Measured properties

| composition | refractive index, measured |
|---|---|
| Fe7Si8O22(OH)2 (C2/m, at 589 nm, grunerite, least principal value) | 1.688 |